KI (Fm-3m, NaCl structure, low-temperature limit, elastic, 0 K) | experimental | Debye temperature 130.8 K